Reported measurements

formula & method & density [g/cm³] \\
\hline
Se (γ, hexagonal, 298 K) & experiment & 4.8 \\
HgI2 (β, rhombic, yellow, 293 K) & experiment & 6.1 \\
BaSO4 (Pnma, barytes, from specific gravity of mineral) & experiment & 4.5 \\
Cs2HfCl6 (Fm-3m) & experiment & 3.9 \\
BaFCl (tetragonal, Eu-doped phosphor) & experiment & 4.6 \\
Ni3N (hexagonal) & experiment & 7.7 \\
Mo0.66Re0.34 (50 wt% Re alloy) & experiment & 14 \\
Ni2.62Ti0.69O4 (Fd-3m, powder, defect spinel) & experiment & 5.7 \\
MgCO3(H2O)3 & experiment & 1.9 \\
Mg3Si4O10(OH)2 (C2/c, talc 2M) & experiment & 2.8 \\
BAsO4 (I-4) & experiment & 3.6 \\
BiTeI & experiment & 6.9 \\
MgF2 (293 K) & experiment & 3.1 \\
Li22Ge5 & experiment & 2 \\
CrO3 (X-ray density) & experiment & 2.8 \\
Ca2Al2SiO7 & experiment & 3 \\
Tl3PbBr5 (P212121, orthorhombic) & experiment & 6.8 \\
KMgCl3(H2O)6 (Pban, carnallite) & experiment & 1.6 \\
(MnO)0.318(ZnO)0.161(Fe2O3)0.521 & experiment & 5.1 \\
SnF2 (monoclinic, 293 K) & experiment & 4.9 \\
Na2TiGeO5 (P4/nmm, X-ray density) & experiment & 3.6 \\
Zn(HSeO3)2(H2O)4 (directly measured density) & experiment & 2.7 \\
Pb2SO5 (monoclinic, calculated from X-ray cell) & experiment & 7 \\
BeCl2 (α) & experiment & 1.9 \\
CaSiF6 (291 K) & experiment & 2.7 \\
XeF2 (body-centred tetragonal, 298 K) & experiment & 4.3 \\
K2S2O6 (hexagonal) & experiment & 2.3 \\
NiAs2 (Pnnm, rammelsbergite) & experiment & 7 \\
(NaAlSiO4)6(NaNO3)1.86(H2O)1.44 (P3, powder, cancrinite, X-ray density) & experiment & 2.4 \\
Au (gold (mineral)) & experiment & 19 \\
TbB6 (cubic, theoretical density) & experiment & 5.4 \\
Ir & experiment & 22 \\